Measured properties

| formula | electron mobility [cm²/(V s)], measured |
|---|---|
| Bi12SiO20 (298 K) | 0.03 |
| Ge (Fd-3m, diamond, intrinsic, 300 K) | 4000 |
| SnO2 (film, 6e+20 carriers per cm³, Sb-doped, spray pyrolysis film) | 12.3 |
| GaAs (P-doped 2e19 cm-3, semi-insulating, LEC) | 3600 |
| SrMoO3 (film, 3.2e+22 carriers per cm³, perovskite, metallic thin film, 300 K) | 11 |
| GaP (impurity concentration 1e18 cm-3, 300 K) | 60 |
| Si (n-type, donor density below 1e14 cm-3, 250 K) | 2185 |
| SnO2 (film, doped with 0.4 mole % Sb, spray hydrolysis at 650 C, Hall) | 35 |
| SiC (film, α, n-type liquid-phase epitaxial layer 3 to 5 um thick, maximum value, Hall) | 252 |
| Al0.3Ga0.7As (film, n-type, OMVPE epitaxial layer, Hall, 77 K) | 9100 |
| Te (293 K) | 2200 |
| Ba7.96Ga15.99Sn30.05 (I-43m, 4.1e+19 carriers per cm³, type-VIII clathrate, n-type, Sn flux, Hall, 300 K) | 27.43 |
| GaAs (representative value, 298 K) | 8500 |
| Cu (film, 1.2e+23 carriers per cm³, fcc, Hall, 298 K) | 22.1 |
| PbSe (298 K) | 600 |
| Cd2SnO4 (Fd-3m, film, spinel, approximate maximum over carrier concentration, sputtered and annealed polycrystalline film, Hall) | 80 |
| GaAs (film, 1.9e+14 carriers per cm³, n-type epitaxial layer, carrier density at 300 K, Hall, 77 K) | 130000 |
| GaN (film, 4e+16 carriers per cm³, 298 K) | 1265 |
| PbTe (highest observed, 4 K) | 5000000 |
| In2O3 (film, Mo-doped, resistivity 1.5e-4 ohm cm) | 94 |
| GaAs (rounded to two digits, 298 K) | 8000 |
| In0.53Ga0.47As | 13000 |
| Si (background dopant concentration 1e16 cm-3, 300 K) | 1350 |
| InP (purest available material, drift, 300 K) | 5900 |
| Hg0.74Cd0.26Te (film, 2.4e+17 carriers per cm³, n-type, Ga-doped from substrate, Hg-annealed epilayer, Hall, 77 K) | 33000 |
| AlSb (impurity concentration 1e18 cm-3, 300 K) | 70 |
| ZnO (P63mc, film, wurtzite, Al-doped, sputtered from 1 wt% Al2O3 target in Ar/O2, vacuum annealed at 450 C, highest value, Hall) | 49 |
| GaSb (highest measured) | 2500 |
| GaP (F-43m, 1e+19 carriers per cm³, zincblende, 77 K) | 450 |
| GaAs0.967Sb0.033 (film, 1.1e+16 carriers per cm³, vapour-grown epitaxial film, 300 K) | 5370 |
| InSb (bulk) | 77000 |
| ZnSe (n-type, annealed in molten Zn or Cd, Hall, 303 K) | 300 |